PbO (α, red, tetragonal, 298.15 K) was studied experimentally, and its formation enthalpy equals -218.99 kJ/mol.

As measured, VO2 (298.15 K) is found to have a formation enthalpy of -717.6 kJ/mol.

As measured, CuF2 (P21/c, monoclinic, 298 K) is found to have a formation enthalpy of -538.9 kJ/mol.

As measured, Mg(OH)2 (amorphous, 298 K) is found to have a formation enthalpy of -920.5 kJ/mol.

Pd(CN)2 (298 K) was studied experimentally, and its formation enthalpy equals 205.4 kJ/mol.

As measured, TaCl4 is found to have a formation enthalpy of -702 kJ/mol.

Al(OH)3 was studied experimentally, and its formation enthalpy equals -1282 kJ/mol.

As measured, MgAl2(PO4)2(OH)2 (lazulite, synthetic, derived from bracketed dehydration equilibria, 298 K) is found to have a formation enthalpy of -4532 kJ/mol.